## Mg2Pb
Experimental results
elastic constant C12: 22.1 GPa

## Be (P63/mmc, hcp α, 99.1% pure, 473 K)
Experimental results
elastic constant C12: 16.5 GPa

## MgAl7O11.5 (Fd-3m, spinel, 298 K)
Experimental results
elastic constant C12: 158 GPa

## NiO (bunsenite, 298 K)
Experimental results
elastic constant C12: 141 GPa

## Ag0.9866Cd0.0134 (298 K)
Experimental results
elastic constant C12: 92.5 GPa

## UO2 (Fm-3m, fluorite)
Experimental results
elastic constant C12: 121 GPa

## U (orthorhombic, adiabatic, 298 K)
Experimental results
elastic constant C12: 46.5 GPa

## Zn (hcp)
Experimental results
elastic constant C12: 31.1 GPa